Measurements on Te (from low-temperature heat capacity, calorimetric) yield a Debye temperature of 153 K.
Measurements on Ti0.55Nb0.45 (read from smoothed curve through measured data, calorimetric) yield a Debye temperature of 229 K.
Measurements on Zn81Sc13Mg6 (icosahedral quasicrystal (Tsai-type), calorimetric) yield a Debye temperature of 240 K.
By experiment, one obtains for Ni (Fm-3m, fcc) a Debye temperature of 400 K.
Measurements on As (rhombohedral) yield a Debye temperature of 291 K.
Measurements on GdPd (polycrystal, Debye-model fit to zero-field total heat capacity above the Curie temperature, calorimetric, 40 to 80 K) yield a Debye temperature of 200 K.
By experiment, one obtains for Nb (derived from measured elastic constants by VRH averaging, elastic) a Debye temperature of 268 K.
Measurements on Be (P63/mmc, hcp) yield a Debye temperature of 1200 K.
By experiment, one obtains for Nd3Ga5O12 (Ia-3d, garnet, elastic) a Debye temperature of 513 K.
By experiment, one obtains for Cu a Debye temperature of 340 K.
Measurements on KI (Fm-3m, NaCl structure, from room-temperature elastic constants, elastic, 298 K) yield a Debye temperature of 131 K.
Measurements on RbBr (Fm-3m, NaCl structure, from elastic constants, zero pressure, elastic) yield a Debye temperature of 128.5 K.
Measurements on Pt (from compressibility, density and Poisson's ratio, isotropic, elastic) yield a Debye temperature of 226 K.
Measurements on Zn50Mg42Y8 (icosahedral quasicrystal, from T^3 coefficient, calorimetric) yield a Debye temperature of 326.4 K.
By experiment, one obtains for Ne (solid, low-temperature value) a Debye temperature of 75 K.
By experiment, one obtains for B (fitted to room-temperature data, calorimetric, 298 K) a Debye temperature of 1250 K.
Measurements on Ga (from data between half the Debye temperature and the Debye temperature, calorimetric) yield a Debye temperature of 240 K.
By experiment, one obtains for KI a Debye temperature of 162 K.
Measurements on Pd (mostly from very low temperature heat capacity, calorimetric) yield a Debye temperature of 274 K.
By experiment, one obtains for Nb0.85Mo0.15 (bcc) a Debye temperature of 265 K.
Measurements on Na (bcc) yield a Debye temperature of 150 K.
By experiment, one obtains for Hg (rhombohedral) a Debye temperature of 87 K.
Measurements on LiF (from specific heat between half and 1.5 times theta, calorimetric) yield a Debye temperature of 650 K.
Measurements on Ag (low-temperature limit, calorimetric) yield a Debye temperature of 227 K.
Measurements on FeSe2 (measured at about half the Debye temperature) yield a Debye temperature of 366 K.
By experiment, one obtains for LaPd2Sb2 (P4/nmm, polycrystal, CaBe2Ge2 type, calorimetric) a Debye temperature of 210 K.
By experiment, one obtains for Nd (α, at 0 K, elastic) a Debye temperature of 163 K.
Measurements on Ba8Ni6Ge40 (clathrate, calorimetric) yield a Debye temperature of 307 K.
By experiment, one obtains for Au (zero-temperature value, extrapolated from 4 K, elastic) a Debye temperature of 161.74 K.
By experiment, one obtains for Zn (chosen to fit specific heat at 100-300 K, calorimetric, 100 to 300 K) a Debye temperature of 240 K.
Measurements on ZrMn2Zn20 (Fd-3m, calorimetric) yield a Debye temperature of 249 K.
Measurements on Cu (fit to whole heat capacity curve, calorimetric) yield a Debye temperature of 315 K.